In the laboratory, MgCO3 (R-3c, magnesite) shows a transverse speed of sound of 4.75 km/s.

According to lab measurements, Ni (polycrystal) has a transverse speed of sound of 2.988 km/s.

According to lab measurements, Al has a transverse speed of sound of 3.11 km/s.

According to lab measurements, InAs (F-43m, zincblende, along [001], 300 K) has a transverse speed of sound of 2.64 km/s.

According to lab measurements, Mg2SiO4 (Pnma, olivine, 298 K) has a transverse speed of sound of 4.95 km/s.

According to lab measurements, SrSO4 (celestite, isotropic polycrystalline average) has a transverse speed of sound of 2.33 km/s.

In the laboratory, CsI (Pm-3m, CsCl type, Hill average of single-crystal elastic constants, 286 K) shows a transverse speed of sound of 1.276 km/s.

In the laboratory, Mg1.7Fe0.22SiH0.16O4 (Fd-3m, hydrous ringwoodite (γ), isotropic aggregate average) shows a transverse speed of sound of 5.31 km/s.

In the laboratory, TiO2 (P42/mnm, rutile) shows a transverse speed of sound of 5.04 km/s.

In the laboratory, Pb0.71Sn0.29Te (Fm-3m, NaCl type, polarised along [001], along [110], 298 K) shows a transverse speed of sound of 1.3 km/s.

According to lab measurements, Hg2I2 (tetragonal, Hill average of single-crystal elastic constants, 298 K) has a transverse speed of sound of 0.863 km/s.

In the laboratory, CaF2 (fluorite, polarised along [1-10], along [110], 293 K) shows a transverse speed of sound of 4.24 km/s.

In the laboratory, ZrSiO4 (metamict zircon, metamict, Hill average of single-crystal constants, 298 K) shows a transverse speed of sound of 4.086 km/s.

According to lab measurements, H2O (polycrystal, ice) has a transverse speed of sound of 1.93 km/s.

In the laboratory, CaMg(CO3)2 (R-3, dolomite, average for zero-porosity isotropic aggregate; not well established) shows a transverse speed of sound of 4.16 km/s.

According to lab measurements, ZnO (along Y) has a transverse speed of sound of 2.9 km/s.